Values from experiment

In the laboratory, BaI2 (orthorhombic) shows a standard entropy of 167 J/(mol K).
According to lab measurements, USb2 (298 K) has a standard entropy of 142 J/(mol K).
According to lab measurements, OsF6 (cubic, 298 K) has a standard entropy of 246 J/(mol K).
In the laboratory, Th (fcc, marked uncertain, 298 K) shows a standard entropy of 53 J/(mol K).
According to lab measurements, PbBr2 (298.15 K) has a standard entropy of 161 J/(mol K).
According to lab measurements, Ce2C3 (cubic, 298 K) has a standard entropy of 174 J/(mol K).
According to lab measurements, Ag2SO4 (orthorhombic, 298 K) has a standard entropy of 200 J/(mol K).
In the laboratory, Co3S4 (298 K) shows a standard entropy of 185 J/(mol K).
In the laboratory, CaC2 (298 K) shows a standard entropy of 70 J/(mol K).
According to lab measurements, PbSO4 (Pnma, anglesite, 298 K) has a standard entropy of 149 J/(mol K).
According to lab measurements, Ca10F2(PO4)6 (298 K) has a standard entropy of 776 J/(mol K).
In the laboratory, PtTe (298 K) shows a standard entropy of 81 J/(mol K).
In the laboratory, Ca2B2O5 (298 K) shows a standard entropy of 145 J/(mol K).
In the laboratory, Ca (298 K) shows a standard entropy of 43 J/(mol K).
According to lab measurements, AuF3 (298.15 K) has a standard entropy of 113 J/(mol K).
In the laboratory, Mg(NO3)2(H2O)6 (monoclinic) shows a standard entropy of 453 J/(mol K).